In the laboratory, Ho (P63/mmc, hcp, ferromagnetic screw-type to antiferromagnetic spiral) shows a Curie temperature of 20 K.
According to lab measurements, La0.7Sr0.3Mn0.93Fe0.07O3 (polycrystal, nanocrystalline grains) has a Curie temperature of 305 K.
In the laboratory, Co0.8Fe2.2O4 (Fd-3m, spinel) shows a Curie temperature of 816 K.